When Gd3Sc2Ga3O12 (Nd-doped) is measured, the heat capacity is 386.6 J/(mol K).

When CuS (covellite, 297 K) is measured, the heat capacity is 48.8 J/(mol K).

Researchers measured Gd3Sc2Ga3O12 (Ia-3d, garnet, Cr and Nd co-doped laser crystal) and found that its heat capacity is 386 J/(mol K).

Researchers measured Au (fcc, 298 K) and found that its heat capacity is 25.7 J/(mol K).

When Na (mean value used from 25 C to melting point) is measured, the heat capacity is 28.2 J/(mol K).

Researchers measured Fe0.71Ni0.29 (polycrystal, 293 K) and found that its heat capacity is 28.3 J/(mol K).

Researchers measured ZrO2 (mean over 0-100 C, 273 to 373 K) and found that its heat capacity is 55.8 J/(mol K).

When Zr (listed as c_v, 293 K) is measured, the heat capacity is 24.8 J/(mol K).